Experimental results

Mo58Ru42 (amorphous) was studied experimentally, and its superconducting temperature equals 8.3 K.
Cd2Re2O7 (Fd-3m, pyrochlore) was studied experimentally, and its superconducting temperature equals 1 K.